composition	piezoelectric coefficient d33 (measured) [pC/N]
Na0.5K0.5NbO3 (film, pseudocubic, effective, sputtered film on Pt/Ti/SiO2/Si)	74
K0.5Na0.5NbO3 (ceramic, 99.4% dense)	119
Na0.47Bi0.47Ba0.06TiO3 (film, effective, substrate-clamped, highest local value under dc bias, film somewhat porous, 298 K)	83
BaTiO3 (ceramic, poled, 298 K)	191
Ba0.777Pb0.090Ca0.133TiO3 (ceramic, tetragonal perovskite, poled)	60
K0.5Na0.5NbO3 (approximate, converse effect at 2 Hz, unpoled, multidomain, along [1-31])	80
PbZn0.3Nb0.6Ti0.1O3 (ceramic, perovskite, combustion-derived powder, sintered to 94-96% density)	200
Na0.47Bi0.47Ba0.06TiO3 (ceramic)	165
Na0.5K0.5NbO3 (ceramic, poled)	80
PbZr0.52Ti0.48O3 (ceramic, undoped, poled, approximate)	300
Na0.45Bi0.475K0.025Ba0.05TiO3 (ceramic, poled, sol-gel flame synthesis)	213
PbZr0.52Ti0.48O3 (film, random orientation, film on substrate)	194